formula, source, density [g/cm³]
PbO (massicot (orthorhombic)), measured, 9.64
"CuTeO3(H2O)2 (P212121, teineite)", measured, 3.88